Task: give the experimental result for EuTiO3 (perovskite).
Answer: Curie-Weiss temperature 3.8 K

Task: give the experimental result for MnCr2S4 (C2/m, monoclinic NiAs-defect high-pressure form, Curie-Weiss fit above 150 K).
Answer: Curie-Weiss temperature -325 K